Experimental results

Mn5Al2Si3O10(OH)8 (pennantite) by measurement -> density 3.2 g/cm³
Ca2MgSi2O7 (akermanite, 298 K) by measurement -> density 2.944 g/cm³
O3 (solid, 77.4 K) by measurement -> density 1.728 g/cm³
Bi (R-3m, arsenic type) by measurement -> density 9.753 g/cm³
MgSiF6(H2O)6 (290.65 K) by measurement -> density 1.788 g/cm³
AlP (cubic, 300 K) by measurement -> density 2.4 g/cm³
TiBe12 (hexagonal) by measurement -> density 2.26 g/cm³
Ho2Si2O7 (powder, type E (orthorhombic), 293 K) by measurement -> density 5.69 g/cm³